{"formula": "KGa(PO3)4 (approximate)", "source": "experimental", "melting point [°C]": 730}
{"formula": "NiBr2(H2O)6", "source": "experimental", "melting point [°C]": 28.5}
{"formula": "Nd(BrO3)3(H2O)9", "source": "experimental", "melting point [°C]": 66.7}
{"formula": "Ga6Sm (incongruent)", "source": "experimental", "melting point [°C]": 439}
{"formula": "Ag3Sn (incongruent)", "source": "experimental", "melting point [°C]": 480}
{"formula": "Al2TiO5 (tielite, pseudobrookite type)", "source": "experimental", "melting point [°C]": 1860}
{"formula": "TiC0.5N0.5 (liquidus maximum of solid solution)", "source": "experimental", "melting point [°C]": 3180}
{"formula": "Be (hcp)", "source": "experimental", "melting point [°C]": 1287}
{"formula": "KCaCl3", "source": "experimental", "melting point [°C]": 752}
{"formula": "Cl2O6 (solid)", "source": "experimental", "melting point [°C]": 3.5}
{"formula": "ScCl3", "source": "experimental", "melting point [°C]": 940}
{"formula": "(PNF2)3", "source": "experimental", "melting point [°C]": 27.8}
{"formula": "NH2OH (orthorhombic)", "source": "experimental", "melting point [°C]": 32.05}
{"formula": "SO3 (γ (S3O9))", "source": "experimental", "melting point [°C]": 16.83}
{"formula": "BaAl4 (congruent)", "source": "experimental", "melting point [°C]": 1097}
{"formula": "AlBr3 (orthorhombic)", "source": "experimental", "melting point [°C]": 97.5}
{"formula": "FeTiO3 (R-3, ilmenite)", "source": "experimental", "melting point [°C]": 1385}
{"formula": "MoSi2 (I4/mmm, C11b, MoSi2 type)", "source": "experimental", "melting point [°C]": 2050}
{"formula": "V2C (carbon-deficient range V2C1-x)", "source": "experimental", "melting point [°C]": 2165}
{"formula": "K3Mn2Cl7 (incongruent)", "source": "experimental", "melting point [°C]": 438}
{"formula": "VSi2 (approximate)", "source": "experimental", "melting point [°C]": 1660}
{"formula": "NaNO3 (soda niter)", "source": "experimental", "melting point [°C]": 306.8}
{"formula": "BeBr2", "source": "experimental", "melting point [°C]": 508}
{"formula": "NH2OH(HCl) (solid)", "source": "experimental", "melting point [°C]": 151}
{"formula": "FeAl (Pm-3m, B2)", "source": "experimental", "melting point [°C]": 1255}
{"formula": "NiO (cubic)", "source": "experimental", "melting point [°C]": 1957}
{"formula": "K2Ti6O13 (whisker)", "source": "experimental", "melting point [°C]": 1370}
{"formula": "CeN", "source": "experimental", "melting point [°C]": 2557}
{"formula": "CaMgSiO4 (monticellite)", "source": "experimental", "melting point [°C]": 1495}
{"formula": "Sn (β, tetragonal (white tin))", "source": "experimental", "melting point [°C]": 232}
{"formula": "La2S3 (γ)", "source": "experimental", "melting point [°C]": 2080}
{"formula": "Rh", "source": "experimental", "melting point [°C]": 1990}